Laboratory data

formula & method & electronic permittivity \\
\hline
Pb0.63Sn0.37Te (2.3e+20 carriers per cm³, p-type, 77 K) & experiment & 35 \\
GaAs (linear fit below 600 K, extrapolated to 0 K) & experiment & 11 \\
TbO1.5 & experiment & 4.5 \\
KBr (square of refractive index) & experiment & 2.4 \\